Measured properties

- HNaBeSi3O8 (Pnma, epididymite, shortest of four, Be-O(9), for Be-O): bond length (experimental) 1.586 Å
- CrF2 (rutile type, the other two bonds of the octahedron, for Cr-F): bond length (experimental) 2.43 Å
- CsH3(SeO3)2 (phase I, O(1)-H(1), partially occupied H site, for O-H, 298 K): bond length (experimental) 1 Å
- H2O (amorphous, high-density amorphous ice, for O-O): bond length (experimental) 2.8 Å
- SbOCl (P21/c, monoclinic, shortest, at Sb(3) site, for Sb-Cl): bond length (experimental) 2.29 Å
- InAs (for In-As): bond length (experimental) 2.622 Å
- C (diamond, for C-C): bond length (experimental) 1.5445 Å
- BeI2 (for Be-I): bond length (experimental) 2.37 Å